Experimental results

(NH4)5Mo2Cl9(H2O) (metal-metal bond in Mo2Cl8 ion, for Mo-Mo) | lab-measured | bond length 2.15 Å
LaFe0.97Zr0.03O3 (Pnma, powder, orthorhombic perovskite, shortest of three Fe/Zr-O distances, for Fe-O, 298 K) | lab-measured | bond length 1.9281 Å
Ti (to 6 neighbours in adjacent layers, for Ti-Ti, 298 K) | lab-measured | bond length 2.896 Å
Hf (hcp, for Hf-Hf, 293 K) | lab-measured | bond length 3.15 Å
CaNaAlSi2O7 (P-421m, melilite, tetrahedral 2a site, for Al-O) | lab-measured | bond length 1.762 Å
K2NaFeF6 (Fm-3m, powder, elpasolite, for K-F) | lab-measured | bond length 2.948 Å
N2H5BF4 (C2/c, to F(1) site, for B-F) | lab-measured | bond length 1.379 Å
Nd1.2Sr1.8Mn2O7 (polycrystal, apical Mn-O(2), for Mn-O, 298 K) | lab-measured | bond length 2.038 Å
TiO (Fm-3m, NaCl type (B1), for Ti-O) | lab-measured | bond length 2.088 Å
Ti2Nb6O12 (mean, apical (outer) O ligand, for Nb-O) | lab-measured | bond length 2.212 Å
GdMo6S8 (R-3, Chevrel phase, average of two intracluster distances, for Mo-Mo) | lab-measured | bond length 2.687 Å
Tl (P63/mmc, hcp, for Tl-Tl) | lab-measured | bond length 3.42 Å
AsCl5 (axial bond, for As-Cl) | lab-measured | bond length 2.207 Å
Fe3(SO4)4(H2O)14 (P-1, roemerite, S(2)-O(7), for S-O) | lab-measured | bond length 1.466 Å
K2ReBr6 (Fm-3m, J1_1 type, for K-Br) | lab-measured | bond length 3.672 Å
CaBe2P2O8 (P21/c, hurlbutite, Ca-O4, for Ca-O) | lab-measured | bond length 2.42 Å
Fe2SiO4 (Fd-3m, spinel, octahedral site, for Fe-O) | lab-measured | bond length 2.137 Å
NaBH4 (Fm-3m, cubic, for Na-B, 200 K) | lab-measured | bond length 3.065 Å
Ni (for Ni-Ni, 298 K) | lab-measured | bond length 2.492 Å
K4Eu(NCS)7(H2O)6 (C2/c, shorter of two distances, for Eu-N) | lab-measured | bond length 2.43 Å
In2CdS4 (spinel, for Cd-S) | lab-measured | bond length 2.56 Å
InAs (F-43m, sphalerite (B3), for In-As) | lab-measured | bond length 2.623 Å
OsO2 (P42/mnm, rutile, two equal bonds of MX6 octahedron, for Os-O) | lab-measured | bond length 1.962 Å
RhTe2 (CdX2 type (layered), for Rh-Te) | lab-measured | bond length 2.636 Å